Reported measurements

formula & method & core-level binding energy [eV] \\
\hline
Ir (4f7/2, for Ir) & experiment & 60 \\
Pd (3d5/2, bulk component, Zn/Pd sample, for Pd) & experiment & 335.43 \\
LiNi0.5Mn0.5O2 (layered, 2p3/2, Ni2+, for Ni) & experiment & 853.9 \\
SOF2 (2p, solid state, for S) & experiment & 170.2 \\